Laboratory data

According to lab measurements, SrO2 has a standard entropy of 54 J/(mol K).
According to lab measurements, Ca(OH)2 (portlandite, 298 K) has a standard entropy of 83 J/(mol K).
In the laboratory, MnCl2 (298 K) shows a standard entropy of 117.15 J/(mol K).
In the laboratory, PtS2 (298 K) shows a standard entropy of 74.73 J/(mol K).
According to lab measurements, Al2O3(H2O) (diaspore, 298 K) has a standard entropy of 70.67 J/(mol K).
In the laboratory, CuAl2O4 (cubic, 298 K) shows a standard entropy of 99.6 J/(mol K).
According to lab measurements, Cs (Im-3m, bcc, 298 K) has a standard entropy of 85.1 J/(mol K).
According to lab measurements, TiS (hexagonal, 298 K) has a standard entropy of 56 J/(mol K).
In the laboratory, FeOOH (α, goethite, 298 K) shows a standard entropy of 60.5 J/(mol K).
In the laboratory, Na2O2 (α, 298.15 K) shows a standard entropy of 94.801 J/(mol K).
In the laboratory, Cr3C2 (298 K) shows a standard entropy of 85.39 J/(mol K).
According to lab measurements, MnO (298 K) has a standard entropy of 59.746 J/(mol K).
According to lab measurements, Pt (Fm-3m, fcc, 298 K) has a standard entropy of 41.63 J/(mol K).
In the laboratory, ZnF2 (P42/mnm, rutile, 298 K) shows a standard entropy of 73.68 J/(mol K).
According to lab measurements, Se (grey, 298 K) has a standard entropy of 42 J/(mol K).
According to lab measurements, MnS (α, 298.15 K) has a standard entropy of 78.2 J/(mol K).
In the laboratory, KMg3AlSi3O10F2 (fluorphlogopite, ordered, 298.15 K) shows a standard entropy of 317.6 J/(mol K).
In the laboratory, Pt (298 K) shows a standard entropy of 41.9 J/(mol K).
According to lab measurements, AgSnSe2 (298 K) has a standard entropy of 172.8 J/(mol K).
In the laboratory, P4S10 (P-1, 298 K) shows a standard entropy of 381.7 J/(mol K).
In the laboratory, CuFeS2 (298 K) shows a standard entropy of 124.98 J/(mol K).
According to lab measurements, Mg (P63/mmc, hcp, 298.15 K) has a standard entropy of 32.671 J/(mol K).
In the laboratory, TiN (298 K) shows a standard entropy of 30 J/(mol K).
According to lab measurements, NaAlSi3O8 (high albite, 298 K) has a standard entropy of 226.4 J/(mol K).